Experimental results

composition & method & bond length [Å] \\
\hline
CrK(SO4)2(H2O)12 (bond with O...O 2.64 A, for O-H) & experiment & 1.03 \\
CoSe2 (Pa-3, pyrite type, for Se-Se) & experiment & 2.49 \\
ErMo6S8 (rhombohedral, intracluster d1, longer Mo-Mo bond in Mo6 octahedron, for Mo-Mo) & experiment & 2.713 \\
LuPO4 (I41/amd, zircon, shorter of two Lu-O sets, for Lu-O, 298 K) & experiment & 2.255 \\
KSH (R-3m, α, KSH type (B22), for K-S) & experiment & 3.3 \\
Se (trigonal, within helical chain, for Se-Se) & experiment & 2.37 \\
CrO2 (P42/mnm, powder, rutile, four equal bonds of MX6 octahedron, for Cr-O, 10 K) & experiment & 1.9113 \\
HgNH2Br (cubic, for Hg-N) & experiment & 2.17 \\
RuO2 (P42/mnm, rutile, mean over the octahedron, for Ru-O) & experiment & 1.968 \\
InSb (for In-Sb, 300 K) & experiment & 2.8 \\
MoO3 (α, orthorhombic, second shortest of five distinct Mo-O bonds in distorted octahedron, for Mo-O) & experiment & 1.73 \\
YBa2Cu3O6.96 (Pmmm, powder, orthorhombic, Cu1-O1 chain bond, for Cu-O, 296 K) & experiment & 1.944 \\